Experimental results

- KN3 (I4/mcm, KHF2 type, tetragonal): unit cell (lab-measured) a = 6.094 Å, c = 7.056 Å
- SnSb (Fm-3m, cubic B1): unit cell (lab-measured) a = 6.142 Å